Experimental results

[measured] BaCO3 (1s, C1s at 285.0 eV, for O): core-level binding energy = 531.1 eV
[measured] Ni3S2 (S 2p, for S): core-level binding energy = 162.1 eV
[measured] CsPbIBr2 (film, α, 3d5/2, undoped, for I): core-level binding energy = 619.14 eV
[measured] Pd (3d3/2, for Pd): core-level binding energy = 340 eV
[measured] FeO (film, Fe 2p, component in sputtered passive film, for Fe): core-level binding energy = 710 eV
[measured] C3N4 (powder, graphitic, C 1s, sp2 C bonded to N, contamination C 1s at 284.6 eV, for C): core-level binding energy = 287.4 eV
[measured] LiNi0.77Co0.1Mn0.1Cr0.03O2 (2p3/2, fitted Cr6+ component, C 1s = 284.6 eV, for Cr): core-level binding energy = 578.7 eV
[measured] Hf2InC (1s, for C): core-level binding energy = 281.7 eV
[measured] Cu2ZnSnS4 (film, 2p3/2; electrodeposited and sulfurised, for Zn): core-level binding energy = 1022.3 eV
[measured] GdTaO4 (3d5/2, relative to vacuum level, for Gd): core-level binding energy = 1194.9 eV
[measured] Si (2p, for Si): core-level binding energy = 99.1 eV
[measured] TiO2 (I41/amd, film, anatase, 2p1/2, C 1s reference at 285.0 eV, for Ti): core-level binding energy = 464.2 eV
[measured] LiF (F 1s, in surface layer on cycled graphite electrode, for F): core-level binding energy = 685 eV
[measured] Mn (2s, relative to Fermi level, for Mn): core-level binding energy = 769.1 eV
[measured] Ni2O3(H2O)6 (2p3/2, for Ni): core-level binding energy = 855.5 eV
[measured] Nd2O3 (5s, for Nd): core-level binding energy = 41 eV
[measured] Pt (4d3/2, for Pt): core-level binding energy = 332 eV
[measured] Lu (3d5/2, for Lu): core-level binding energy = 1588.5 eV
[measured] Bi2WO6 (powder, 4f5/2, C 1s at 284.8 eV, for Bi): core-level binding energy = 164.5 eV
[measured] SiC (P63mc, (0001) face, 6H, Si 2p, relative to valence band maximum, not Fermi level, for Si): core-level binding energy = 99.7 eV
[measured] NaCl (2s, for Na): core-level binding energy = 64.1 eV
[measured] ZnO (O 1s, for O): core-level binding energy = 530.3 eV
[measured] Ba0.9Mg0.1Mn0.7Cu0.3O3 (Mn 2p3/2, deconvoluted Mn(III) component, nominal composition, for Mn): core-level binding energy = 641.1 eV
[measured] Bi (4d3/2, for Bi): core-level binding energy = 464.2 eV